formula & method & magnetic order \\
\hline
YMn3Co4O12 (quadruple perovskite) & experiment & ferrimagnetic \\
Nd3Ga5O12 (Ia-3d, garnet) & experiment & antiferromagnetic \\
FeO (NaCl type) & experiment & antiferromagnetic \\
Ba2CoTeO6 (hexagonal perovskite) & experiment & antiferromagnetic \\